When Cu (approximate, from loop growth under electron irradiation in thin foils) is measured, the vacancy migration energy is 0.7 eV.

Researchers measured ZnSe (Zn vacancy, annealing at about 150 C, for Zn) and found that its vacancy migration energy is 1.26 eV.

When AgBr (from crystals doped with divalent cations, for Ag) is measured, the vacancy migration energy is 0.3556 eV.

Researchers measured NaCl (sulphide-doped, quenched, for Cl) and found that its vacancy migration energy is 1.24 eV.